Experimental results

compound	Poisson's ratio (experimental)
Mg (polycrystal)	0.279
Al2O3 (ceramic, 99.7% alumina, bulk density 3.88 g/cm3)	0.25
Ti2SC	0.215
Fe3O4 (polycrystal, cubic, 293 K)	0.263